compound & method & formation enthalpy [kcal/mol] \\
\hline
IrBr3 (298 K) & experiment & -33.1 \\